- CeAu2In (Fm-3m, L2_1 (Heusler)): Curie-Weiss temperature (measured) -15 K
- NiS: Curie-Weiss temperature (measured) -3000 K
- La1.99Sr0.01Cu0.98Mn0.02O4 (Mn-doped, Curie-Weiss term dominated by Mn ions): Curie-Weiss temperature (measured) -8 K
- HoBa2Cu3O6.71 (orthorhombic, as grown in O2): Curie-Weiss temperature (measured) -16 K
- ReCl5 (fit over 77-300 K): Curie-Weiss temperature (measured) -266 K
- YbAgSe2 (polycrystal, ErAgSe2 type, Curie-Weiss fit 40-300 K): Curie-Weiss temperature (measured) -71.9 K
- Nd (P63/mmc, α, in the basal plane): Curie-Weiss temperature (measured) 5 K
- UHg2: Curie-Weiss temperature (measured) -200 K